Na2Cu4Cr4O17(H2O)3 (triclinic) by measurement -> density 3.57 g/cm³
Hg3CrO4S2 (edoylerite, monoclinic, calculated from X-ray cell) by measurement -> density 7.14 g/cm³